Experiments find that Al (polycrystal, commercial-purity, annealed at 370 C) has a Young's modulus of 68.9 GPa.

Experiments find that ZrB2 (common value for TiB2, ZrB2 and HfB2, 1273 K) has a Young's modulus of 460 GPa.

Experiments find that Al6Si2O13 (mullite, packaging-grade ceramic) has a Young's modulus of 175 GPa.

Experiments find that Al2O3 (ceramic, hot-pressed whisker-free matrix) has a Young's modulus of 395 GPa.